Measured properties

composition, source, superconducting temperature [K]
Yb1.2Mo6S8 (Chevrel), experimental, 9.1
"YBa2Cu3O7 (onset, oxygen content nominal)", experimental, 93
"Hg (solid, isotopically enriched, mean atomic mass 203.4)", experimental, 4.126
"Mg(B0.9802C0.0198)2 (polycrystal, magnesium stearate doped tape, C content estimated from a axis, minor MgO)", experimental, 35.6
"Ga (Cmce, α-Ga)", experimental, 1.09
"Bi2Sr2CaCu2O8 (doping-dependent, sample with 28 meV gap)", experimental, 86
"Nb3Rh0.95Pd0.05 (Pm-3n, Cr3Si type)", experimental, 2.49
ZrB12, experimental, 6
"HgBa2Ca2Cu3O8.2 (Hg-1223, approximate maximum versus oxygen content, excess oxygen about 0.2)", experimental, 135
YNiGe3, experimental, 0.46
DyBa2Cu3O7 (transition midpoint), experimental, 92.7
"C (polycrystal, diamond, heavily boron-doped, 5e21 B per cm3, resistive onset)", experimental, 4
URu2Si2 (zero field), experimental, 1.45
SnMo6S8, experimental, 13.4
"HgBa2Ca2Cu3O8 (film, Hg-1223, zero resistance, c-axis film on SrTiO3, oxygen annealed)", experimental, 131
Ti0.5Ta0.5, experimental, 7.4